NH4HCO3 (Pccn, at 589 nm, orthorhombic, greatest principal value) by measurement -> refractive index 1.5545
AgCl (at 589.3 nm, 293 K) by measurement -> refractive index 2.09
Ni (at 1030 nm, 298 K) by measurement -> refractive index 2.85
SiO2 (amorphous, film, thermal oxide grown at 1100 C) by measurement -> refractive index 1.462
ZnTe (at 690 nm, cubic (-43m)) by measurement -> refractive index 2.93
GdCl3(H2O)6 (at 589 nm, middle principal value) by measurement -> refractive index 1.57
NH4Nd(SO4)2(H2O)4 (at 589 nm, least principal value) by measurement -> refractive index 1.531
Na2SiO3(H2O)9 (at 589 nm, middle principal value) by measurement -> refractive index 1.456
Zn (red light) by measurement -> refractive index 2.36
Mg3(PO4)2(H2O)8 (at 589 nm, bobierrite, natural mineral, greatest principal value) by measurement -> refractive index 1.541
BaF2 (at 10000 nm) by measurement -> refractive index 1.4
CaSO4(H2O)2 (C2/c, at 589 nm, gypsum, fine-grained natural sample, middle principal value) by measurement -> refractive index 1.526
SbSI (at 633 nm, ferroelectric, along a, 285 K) by measurement -> refractive index 2.87
ZnS (film, at 2000 nm, thermally evaporated) by measurement -> refractive index 2.2
ZnSeO4(H2O)6 (at 434 nm, in the basal plane) by measurement -> refractive index 1.5427
Ca6Al2O9(H2O)33 (at 589 nm, in the basal plane) by measurement -> refractive index 1.475